Values from experiment

composition	Poisson's ratio (experimental)
C (diamond, isotropic average)	0.07
Ta (bcc)	0.342
SiC (polycrystal, 298 K)	0.18
Cu (typical commercial-purity value)	0.36
SiO2 (amorphous, fused silica, 298 K)	0.16
Fe (99.9% Fe, 298 K)	0.28
TbB6 (equals c12/(c11+c12), not polycrystal average, along [100], 200 K)	0.098
MgO (polycrystal, hot-pressed, specimen density 3.574 g/cm3, flatwise flexural mode, 298 K)	0.188
Os (polycrystal, hexagonal, derived from measured elastic moduli)	0.25
SiO2 (quartz, isotropic polycrystalline average)	0.08
U3Si2 (tetragonal)	0.17
C (Fd-3m, diamond, -S12/S11 from single-crystal compliances, along [100])	0.1
La	0.28
Si3N4 (ceramic, 293 K)	0.22
Ru	0.251
Tm (hcp)	0.213